## In2Te3 (F-43m, α, cubic)
Lab-measured results
band gap: 1.1 eV

## ZnGa2Se4 (approximate)
Lab-measured results
band gap: 2.7 eV

## ZnS (cubic, bulk)
Lab-measured results
band gap: 3.6 eV

## GaP (indirect, approximate)
Lab-measured results
band gap: 2.3 eV

## HfO2 (film, monoclinic, XPS and XAS)
Lab-measured results
band gap: 5.7 eV

## GaN (F-43m, zincblende, extrapolated to 0 K, 0 K)
Lab-measured results
band gap: 3.3 eV

## InSb (magnetoabsorption, 4 K)
Lab-measured results
band gap: 0.2 eV

## Ga0.65In0.35P (film, thermoreflectance, 300 K)
Lab-measured results
band gap: 2.2 eV

## Ag2S (P21/c, α, acanthite, direct, 100 K)
Lab-measured results
band gap: 1.3 eV

## Ba3Mn6Se(GeSe4)4(H2O)19 (triclinic)
Lab-measured results
band gap: 2.0 eV

## Bi0.87Sb0.13 (thermal gap, low temperature, resistance vs temperature)
Lab-measured results
band gap: 0.017 eV

## Li3PO4 (γ)
Lab-measured results
band gap: 8.0 eV